Reported measurements

[experimental] Nd2YScFe4O12 (garnet, K1, in 2.2 T field, strongly field dependent, 77 K): magnetic anisotropy constant = -0.055 MJ/m³
[experimental] MgFe2O4 (88 K): magnetic anisotropy constant = -0.015 MJ/m³
[experimental] Fe0.105Co0.099Ni0.796 (K1; composition converted from mass %, 293 K): magnetic anisotropy constant = -0.0002 MJ/m³
[experimental] Fe0.25Co0.25Ni0.50 (Fm-3m, fcc, K1; alloy percentages not stated as at.% or wt.%, 478 K): magnetic anisotropy constant = 0.00038 MJ/m³
[experimental] Mn0.58Zn0.38Fe2.04O4 (200 K): magnetic anisotropy constant = -0.006 MJ/m³
[experimental] Co0.0755Mg0.75Mn0.53Fe1.71O4.0355 (Fd-3m, spinel, K1, 198 K): magnetic anisotropy constant = 0.0158 MJ/m³
[experimental] CoFe2O4 (spinel, 293 K): magnetic anisotropy constant = 0.27 MJ/m³
[experimental] Fe3Al (Fe3Al-type ordered, K1, annealed, ordered, 80 K): magnetic anisotropy constant = -0.019 MJ/m³